{"formula": "CoCO3 (cobalticalcite)", "source": "lab-measured", "density [g/cm³]": 4.1}
{"formula": "Ga3LaSnS7 (monoclinic, calculated from X-ray cell)", "source": "lab-measured", "density [g/cm³]": 4.1}
{"formula": "LiAlSi2O6 (spodumene, natural, 298 K)", "source": "lab-measured", "density [g/cm³]": 3.2}
{"formula": "Ba0.835Mg0.67Al10.33O17 (β''-Al2O3)", "source": "lab-measured", "density [g/cm³]": 3.6}
{"formula": "Pb3P2S8 (cubic)", "source": "lab-measured", "density [g/cm³]": 4.8}
{"formula": "Nd2O3", "source": "lab-measured", "density [g/cm³]": 7.2}
{"formula": "Cu5As2 (koutekite)", "source": "lab-measured", "density [g/cm³]": 8.5}
{"formula": "(NH4)2PdCl4 (P4/mmm, H1_5 tetragonal)", "source": "lab-measured", "density [g/cm³]": 2.2}
{"formula": "Al2O3 (R-3c, ceramic, α (corundum), 99.9% pure)", "source": "lab-measured", "density [g/cm³]": 4}
{"formula": "(N2H5)2GeF6 (monoclinic)", "source": "lab-measured", "density [g/cm³]": 2.4}
{"formula": "NaCl (halite)", "source": "lab-measured", "density [g/cm³]": 2.2}
{"formula": "U(BH4)4 (P43212)", "source": "lab-measured", "density [g/cm³]": 2.7}
{"formula": "CaTiSiO5 (sphene)", "source": "lab-measured", "density [g/cm³]": 3.5}
{"formula": "Na2Mg3Al2Si8O22(OH)2 (glaucophane)", "source": "lab-measured", "density [g/cm³]": 3.1}
{"formula": "Zr0.897Y0.206O2.103 (Fm-3m, fluorite, X-ray density, 298 K)", "source": "lab-measured", "density [g/cm³]": 5.9}
{"formula": "ZnS (F-43m, zinc blende, natural mineral)", "source": "lab-measured", "density [g/cm³]": 4.1}
{"formula": "AsS (P21/c, realgar, specific gravity of mineral)", "source": "lab-measured", "density [g/cm³]": 3.5}
{"formula": "TaI5 (orthorhombic)", "source": "lab-measured", "density [g/cm³]": 5.8}
{"formula": "Ce (298 K)", "source": "lab-measured", "density [g/cm³]": 6.7}
{"formula": "Cu3As (domeykite, hexagonal, specific gravity)", "source": "lab-measured", "density [g/cm³]": 8}
{"formula": "PbS (galena, specific gravity of natural mineral)", "source": "lab-measured", "density [g/cm³]": 7.5}
{"formula": "Al2O3 (κ)", "source": "lab-measured", "density [g/cm³]": 3.7}
{"formula": "Cu0.805Zn0.195 (Fm-3m, α (fcc))", "source": "lab-measured", "density [g/cm³]": 8.7}
{"formula": "BN (cubic, theoretical full density)", "source": "lab-measured", "density [g/cm³]": 3.5}